Measured properties

composition	refractive index (measured)
CaMg0.97Fe0.03(CO3)2 (R-3, at 535 nm, dolomite, in the basal plane)	1.7
ZnO (P63mc, at 632.8 nm, wurtzite, along c)	2
Ca1.65Na0.35Al1.65Si1.35O7 (P-421m, at 589 nm, melilite, along c)	1.6
BN (hexagonal, nominally at 540-590 nm, along c)	1.7